Experimental results

Researchers measured Mo (smoothed by polynomial fit, 298 K) and found that its thermal conductivity is 138.31 W/(m K). When Fe (ingot iron, commercial purity) is measured, the thermal conductivity is 66 W/(m K). Researchers measured Al2O3 (ceramic, nominal 99.5% Al2O3, specific gravity 3.89, 1073 K) and found that its thermal conductivity is 6.3 W/(m K). When Th (298 K) is measured, the thermal conductivity is 54 W/(m K).